Measured properties

ZnO (possibly extrinsic range, preliminary, for O, 1213 to 1348 K) by measurement -> diffusion prefactor D0 8e-12 cm²/s